Fe72B10Si18 (amorphous) | experimental | Curie temperature 705 K
Fe17Y2 | experimental | Curie temperature 317 K
CuMn2O4 | experimental | Curie temperature 25 K
CoCrFeMnNi (ferromagnetic-type transition below a spin-glass transition at 93 K) | experimental | Curie temperature 38 K
Ni0.6Mg0.4Fe2O4 (Fd-3m, ceramic, spinel, slowly cooled (annealed)) | experimental | Curie temperature 778 K
Bi9Ti3Fe5O27 (ferro-, ferri- or weakly ferromagnetic) | experimental | Curie temperature 403 K
LiHoF4 (zero field) | experimental | Curie temperature 1.53 K
YCo1.5Ni3.5 (P6/mmm, CaCu5 type) | experimental | Curie temperature 130 K